Values from experiment

## PdF2 (cubic (fluorite-type), for Pd)
Lab-measured results
effective paramagnetic moment: 2 μB